Experimental results

[experimental] CoSb3 (4e+17 carriers per cm³, skutterudite, 298 K): hole mobility = 3445 cm²/(V s)